Values from experiment

CsLu(SO4)2(H2O)4 (P21/c, at 435 nm, least principal value) | measured | refractive index 1.542
CaFeSi2O6 (at 589 nm, hedenbergite (clinopyroxene), anisotropic crystal) | measured | refractive index 1.73